Reported measurements

WO3 (monoclinic, 298 K) | experimental | unit cell a = 7.3 Å, b = 7.53 Å, c = 7.68 Å
Pd2F6 (R-3, LiSbF6 type) | experimental | unit cell a = 5.01 Å, c = 14.12 Å
VB (TaB type) | experimental | unit cell a = 3.07 Å, c = 2.97 Å
MgFe2O4 (Fd-3m, spinel, inverse spinel) | experimental | unit cell a = 8.389 Å
MgAl1.2Mn0.8O4 (powder, cubic spinel) | experimental | unit cell a = 8.19 Å
Pm (hexagonal) | experimental | unit cell a = 3.65 Å, c = 11.65 Å
Ca5(Si5O16H2)(H2O)4 (1.1-nm tobermorite (normal), orthorhombic, pseudocell, typical data) | experimental | unit cell a = 5.64 Å, b = 3.68 Å, c = 22.6 Å
Ba3MgTa2O9 (ceramic, hexagonal perovskite, B-site ordered) | experimental | unit cell a = 5.773 Å, c = 7.094 Å